[experimental] AlMoNbSiTaTiVZrN8 (film, nominal equimolar metals): hardness = 37 GPa
[experimental] SiO2 (P42/mnm, stishovite): hardness = 33 GPa